{"formula": "CuAsS2", "source": "measured", "melting point [°C]": 625}
{"formula": "TiBe3", "source": "measured", "melting point [°C]": 1450}
{"formula": "Pt", "source": "measured", "melting point [°C]": 1764}
{"formula": "Al(PO3)3 (approximate)", "source": "measured", "melting point [°C]": 1527}
{"formula": "Sn2P2Te6", "source": "measured", "melting point [°C]": 380}
{"formula": "Tm(NO3)3(H2O)4", "source": "measured", "melting point [°C]": 90}
{"formula": "Fe81.6Ga18.4 (polycrystal)", "source": "measured", "melting point [°C]": 1450}
{"formula": "Cu2FeSiS4", "source": "measured", "melting point [°C]": 1023}
{"formula": "SrZrO3", "source": "measured", "melting point [°C]": 2646}
{"formula": "MgZn2 (congruent)", "source": "measured", "melting point [°C]": 575}
{"formula": "Rh0.331Co0.669", "source": "measured", "melting point [°C]": 1490}
{"formula": "HF (Cmcm, orthorhombic)", "source": "measured", "melting point [°C]": -83.36}
{"formula": "TaN (hexagonal)", "source": "measured", "melting point [°C]": 2980}
{"formula": "MoCl4", "source": "measured", "melting point [°C]": 320}
{"formula": "Pb5Ge2.4Si0.6O11", "source": "measured", "melting point [°C]": 750}
{"formula": "Pb (cubic close-packed)", "source": "measured", "melting point [°C]": 328}